Experimental results

Pt2Sn3 (incongruent (peritectic)) by measurement -> melting point 898 °C